formula	thermal conductivity (measured) [W/(m K)]
Hg (solid, 194 K)	34
Y (P63/mmc, hcp, longitudinal rod specimen, 477 K)	12.3
W (1273 K)	121
Ca (300 K)	200
ZrSiO4 (I41/amd, zircon, natural mineral, along c, 422 K)	4.07
Ni (500 K)	72.2
Cr5Si3 (293 K)	10.9
MoSi2 (I4/mmm, C11b)	66.2